Reported measurements

## Sn
Measured results
superconducting temperature: 3.7 K

## MoRuP (Pnma, polycrystal, Co2P type, prepared at 4 GPa)
Measured results
superconducting temperature: 16 K

## Bi1.80Pb0.38Sr2.01CuO6 (overdoped, oxygen content 6-delta)
Measured results
superconducting temperature: 13 K

## Ru (hexagonal, zero magnetic field)
Measured results
superconducting temperature: 0.49 K

## Al0.5Ga0.5Nb3 (highest measured value)
Measured results
superconducting temperature: 19 K

## Bi2Sr2CaCu2O8 (film, 2212, as-grown epitaxial MBE film on SrTiO3(100), grown at 750 C, oxygen content not determined)
Measured results
superconducting temperature: 69 K

## La0.8Sm0.2O0.5F0.5BiS2 (polycrystal)
Measured results
superconducting temperature: 2.8 K

## Tl2Ba2CaCu2O8 (I4/mmm, Tl-2212, oxygen content 8+delta)
Measured results
superconducting temperature: 110 K